Measured properties

LaCl3 (hexagonal) by measurement -> standard entropy 137.6 J/(mol K)
ZnSe (α, 298.15 K) by measurement -> standard entropy 68.1 J/(mol K)